| compound | band gap [eV], experimental |
|---|---|
| Mg2Si (Fm-3m, antifluorite, 0 K) | 0.77 |